In the laboratory, CsCN (298 K) shows a formation enthalpy of -27 kcal/mol.

According to lab measurements, LiH (Fm-3m, rock-salt) has a formation enthalpy of -21.6 kcal/mol.

According to lab measurements, BiSeI has a formation enthalpy of -27.2 kcal/mol.

In the laboratory, SrF2 shows a formation enthalpy of -290 kcal/mol.

According to lab measurements, BeO (298 K) has a formation enthalpy of -143.1 kcal/mol.

In the laboratory, DyI3 (298 K) shows a formation enthalpy of -144.5 kcal/mol.

In the laboratory, CuSO4(H2O)5 (chalcanthite, 298 K) shows a formation enthalpy of -544.45 kcal/mol.

In the laboratory, Cs2O (298 K) shows a formation enthalpy of -82.7 kcal/mol.

In the laboratory, Hg(CNS)2 shows a formation enthalpy of 52 kcal/mol.

According to lab measurements, S (monoclinic, 298.15 K) has a formation enthalpy of 0.071 kcal/mol.

According to lab measurements, Hg2SO4 has a formation enthalpy of -175 kcal/mol.

According to lab measurements, NiSi2 (298 K) has a formation enthalpy of -20.85 kcal/mol.

In the laboratory, CuBr2 (298 K) shows a formation enthalpy of -33.8 kcal/mol.

In the laboratory, SrS2O6(H2O)4 (298 K) shows a formation enthalpy of -699.1 kcal/mol.

According to lab measurements, AuIn2 (298.15 K) has a formation enthalpy of -18 kcal/mol.

In the laboratory, Ca2Al4Si8O24(H2O)7 (leonhardite) shows a formation enthalpy of -3400.9 kcal/mol.

In the laboratory, PtS2 (P-3m1, 298 K) shows a formation enthalpy of -26.4 kcal/mol.

In the laboratory, PbClOH (laurionite) shows a formation enthalpy of -110.1 kcal/mol.

In the laboratory, Zn(OH)2 (II (unstable), 298 K) shows a formation enthalpy of -153.1 kcal/mol.

According to lab measurements, YbCl2 (298 K) has a formation enthalpy of -184.5 kcal/mol.

In the laboratory, SrTiO3 (perovskite, 298 K) shows a formation enthalpy of -397 kcal/mol.

In the laboratory, Na2HPO4 shows a formation enthalpy of -413.9 kcal/mol.

According to lab measurements, Na2CO3 (298 K) has a formation enthalpy of -271 kcal/mol.

According to lab measurements, NpOCl2 (298 K) has a formation enthalpy of -245.8 kcal/mol.